| compound | unit cell, measured |
|---|---|
| La (hexagonal ABAC, 293 K) | a = 3.77 Å, c = 12.13 Å |
| La2TiO5 | a = 10.97 Å, b = 11.37 Å, c = 3.93 Å |